Laboratory data

Task: give the experimental result for CaCO3 (aragonite, along c).
Answer: static permittivity 6.6

Q: What static permittivity has been measured for KAlSi3O8 (powder, orthoclase, 60 Hz, 250 mesh powder in liquid)?
A: 6.2.

Q: What static permittivity has been measured for Ba0.917Ca0.083TiO3 (ceramic, poled, clamped; 95 wt% BaTiO3, 5 wt% CaTiO3, in the basal plane, 298 K)?
A: 1000.

Task: give the experimental result for KNbO3 (orthorhombic, unclamped, along z, 298 K).
Answer: static permittivity 55

Q: What static permittivity has been measured for LiGaO2 (along Z)?
A: 8.5.

Task: give the experimental result for KIO3 (small-signal, along b, 298 K).
Answer: static permittivity 20

Task: give the experimental result for CaF2 (cubic, at 17.5 GHz).
Answer: static permittivity 6.8

Task: give the experimental result for HfO2 (film, from slope of linear fit, gate stack on Ge/Si/SiOx).
Answer: static permittivity 20

Task: give the experimental result for BaSO4 (barite, radio frequency, along a).
Answer: static permittivity 7.1

Q: What static permittivity has been measured for CdS?
A: 9.1.

Task: give the experimental result for LiTaO3 (rhombohedral, 3m, unclamped, along c).
Answer: static permittivity 47

Q: What static permittivity has been measured for Ni0.302Zn0.698Fe1.51Al0.49O4 (Fd-3m, ceramic, spinel, at 1 GHz, 5.3% porosity)?
A: 9.8.

Task: give the experimental result for BeO (ceramic, at 1 MHz, 99.5% BeO, 2.85 g/cm3, 298 K).
Answer: static permittivity 6.7

Task: give the experimental result for Ba(Mg0.33Ta0.53Ti0.067W0.067)O3 (ceramic, sintered at 1590 C).
Answer: static permittivity 24

Task: give the experimental result for CdS (for shear acoustic mode, 300 K).
Answer: static permittivity 9

Q: What static permittivity has been measured for NiWO4 (eps22, at 5-500 kHz, 298 K)?
A: 14.